{"formula": "Mg (electrical conductivity, 273 K)", "source": "experimental", "resistivity [μΩ cm]": 4}
{"formula": "Cu0.2836Ni0.7164 (300 K)", "source": "experimental", "resistivity [μΩ cm]": 42.34}
{"formula": "Ni0.546Fe0.154Rh0.3 (Fm-3m, polycrystal, fcc)", "source": "experimental", "resistivity [μΩ cm]": 85.7}
{"formula": "Cu0.9892Ni0.0108 (293 K)", "source": "experimental", "resistivity [μΩ cm]": 2.85}
{"formula": "Cu0.081Pd0.919 (293 K)", "source": "experimental", "resistivity [μΩ cm]": 20.75}
{"formula": "Zn (173 K)", "source": "experimental", "resistivity [μΩ cm]": 2.9}
{"formula": "TiC (ceramic, 98% TiC, 3-10% porosity, 293 K)", "source": "experimental", "resistivity [μΩ cm]": 100}
{"formula": "Pr (273 K)", "source": "experimental", "resistivity [μΩ cm]": 65.8}